Table 9. Energy gap of some solids
Material	Eg (eV)
K2Na2Sn3S8	2.38
KClO4	6.0
Na2KSb	1.0
KBiO3	2.04
K2EuSiSe5	2.0
Bi2K	0